- Zn (printed as conductivity, 293 K): resistivity (experimental) 5.99 μΩ cm
- ZrC (298 K): resistivity (experimental) 42 μΩ cm
- K (Im-3m, bcc, residual resistivity subtracted, 295 K): resistivity (experimental) 7.19 μΩ cm
- Fe (500 K): resistivity (experimental) 24.2 μΩ cm
- Cu0.140Ni0.860 (polycrystal, 400 K): resistivity (experimental) 31.38 μΩ cm
- TiB2 (5 cm long crystal, 39 and 59 deg to growth axis, 298 K): resistivity (experimental) 6.6 μΩ cm
- Nb (Im-3m, bcc, 300 K): resistivity (experimental) 14.7 μΩ cm
- Au (ideally pure element, intrinsic part, 200 K): resistivity (experimental) 1.44 μΩ cm
- Hg (rhombohedral, along c, 100 K): resistivity (experimental) 6.48 μΩ cm
- Pb (face-centered cubic, 273 K): resistivity (experimental) 19.8 μΩ cm
- Cu (fcc, 293 K): resistivity (experimental) 1.78 μΩ cm
- Ir (fcc, 293 K): resistivity (experimental) 5.11 μΩ cm
- Al (typical value, 298 K): resistivity (experimental) 2.6548 μΩ cm
- Cu (hard drawn, 273 K): resistivity (experimental) 1.619 μΩ cm
- Al (annealed, 298 K): resistivity (experimental) 2.828 μΩ cm
- Bi (trigonal, along c, 298 K): resistivity (experimental) 138.1 μΩ cm
- Ti (high-purity): resistivity (experimental) 42 μΩ cm
- Cr2N: resistivity (experimental) 76 μΩ cm
- Cu0.893Ni0.107 (90 wt% Cu, 400 K): resistivity (experimental) 14.81 μΩ cm
- Cu (273 K): resistivity (experimental) 1.553 μΩ cm
- Cu0.9047Pd0.0953 (273 K): resistivity (experimental) 9.48 μΩ cm
- Al (cubic, purest metal, from measured resistivity-temperature coefficient product, 273 K): resistivity (experimental) 2.5 μΩ cm
- Au (near 273 K (temperature printed as 237 K)): resistivity (experimental) 2.06 μΩ cm
- Sm (total resistivity, including residual, 295 K): resistivity (experimental) 91 μΩ cm
- Ni (pure, 368.05 K): resistivity (experimental) 11.1 μΩ cm
- Cu0.977Al0.023 (1 wt% Al, 293 K): resistivity (experimental) 4.6 μΩ cm
- Ga (orthorhombic, along c, 273.15 K): resistivity (experimental) 48 μΩ cm
- Cu (Fm-3m, fcc, 293 K): resistivity (experimental) 1.72 μΩ cm
- Cu0.735Ni0.265 (polycrystal, annealed strip, 293 K): resistivity (experimental) 30.56 μΩ cm
- Ru (300 K): resistivity (experimental) 7.55 μΩ cm
- Tl (conductivity, 298 K): resistivity (experimental) 17.9 μΩ cm
- La (298 K): resistivity (experimental) 61.5 μΩ cm